Values from experiment

[measured] NH4Cl (Pm-3m, α, CsCl type): unit cell = a = 3.88 Å
[measured] Fe2O3 (R-3c, hematite): unit cell = a = 5.039 Å, c = 13.76 Å
[measured] CoSbS (marcasite type, ordered, mineral costibite, 298 K): unit cell = c = 3.608 Å
[measured] Rb2TcBr6 (Fm-3m, K2PtCl6 type): unit cell = a = 10.46 Å
[measured] CoGe1.5S1.5 (skutterudite): unit cell = a = 8.017 Å
[measured] YInAu2 (Im-3m, powder, W type, disordered cubic subcell, annealed at 500 C): unit cell = a = 3.443 Å
[measured] Rb3ThF7 (cubic): unit cell = a = 9.62 Å
[measured] Cs2CrOCl5 (Fm-3m, K2PtCl6 type): unit cell = a = 10.19 Å
[measured] BaSn1.58Pb1.42 (P63/mmc, BaSn2.6Bi0.4 type): unit cell = a = 7.268 Å, c = 22.358 Å
[measured] Cu3SbS4 (famatinite, tetragonal): unit cell = a = 5.384 Å, c = 10.77 Å
[measured] NaCr(SO4)2(H2O)12 (Pa-3, alum): unit cell = a = 12.4 Å
[measured] GdAsO4 (I41/amd, zircon): unit cell = a = 7.133 Å, c = 6.358 Å